Task: give the experimental result for InSe (two-layer hexagonal cell, stacking disputed).
Answer: unit cell a = 4.01 Å, c = 16.63 Å